Researchers measured Li2SO4(H2O) (left crystal, Y parallel b, Z parallel c) and found that its piezoelectric coefficient d16 is 3.1 pC/N.